Experimental results

[experimental] ZnSe (at 600 nm, CVD material): refractive index = 2.6
[experimental] Ba0.5Sr0.5TiO3 (film, at 600 nm, 298 K): refractive index = 2.4
[experimental] TeO2 (visible): refractive index = 2.4
[experimental] KCl (at 5000 nm): refractive index = 1.5